Measured properties

Researchers measured S (monoclinic, listed as specific gravity) and found that its density is 1.96 g/cm³.

Researchers measured Ag8GeS6 (argyrodite) and found that its density is 6.29 g/cm³.

Researchers measured AlPO4(H2O)2 and found that its density is 2.54 g/cm³.

Researchers measured (VO)SO4(H2O)3 and found that its density is 2.21 g/cm³.

When Ca(NO3)2(H2O)4 (298 K) is measured, the density is 1.9 g/cm³.

Researchers measured Fe2O3 (R-3c, hematite, specific gravity of mineral) and found that its density is 5.2 g/cm³.

Researchers measured MnZn2(OH)2SiO4 (P21/c, hodgkinsonite, calculated from X-ray cell) and found that its density is 4.08 g/cm³.

Researchers measured Pb (approximate value) and found that its density is 11.35 g/cm³.

Researchers measured Na4B10O17(H2O)7 (P-1, ezcurrite) and found that its density is 2.053 g/cm³.

Researchers measured MnFe2O4 (jacobsite) and found that its density is 4.75 g/cm³.

Researchers measured SiC (β, whisker) and found that its density is 3.19 g/cm³.

When Na2CO3(H2O)7 is measured, the density is 1.5 g/cm³.

Researchers measured K2.4Ga2.4Ge1.6S8 (tetragonal, calculated from lattice parameters) and found that its density is 2.844 g/cm³.

Researchers measured Ag2S (P21/c, acanthite, X-ray density) and found that its density is 7.24 g/cm³.

Researchers measured NiSb (breithauptite) and found that its density is 8.1 g/cm³.

Researchers measured Ca(UO2)2Si2O7(H2O)6 (uranophane) and found that its density is 3.8 g/cm³.

When Nb5Si3 (β) is measured, the density is 7.2 g/cm³.

When XeF6 (I) is measured, the density is 3.56 g/cm³.

Researchers measured Cu4SnS6 (trigonal, calculated from X-ray cell) and found that its density is 4.707 g/cm³.

When ZrCl4 (specific gravity) is measured, the density is 2.8 g/cm³.

Researchers measured Mn9Si2 (Immm, μ) and found that its density is 6.795 g/cm³.

Researchers measured Bi4S3 (R-3m, ikunolite, natural mineral, about 8% of S replaced by Se) and found that its density is 7.97 g/cm³.

Researchers measured TbB2 (AlB2 type, calculated from lattice constants) and found that its density is 8.34 g/cm³.

When Ag2ZnGeS4 (tetragonal, calculated from X-ray lattice parameters) is measured, the density is 4.6799 g/cm³.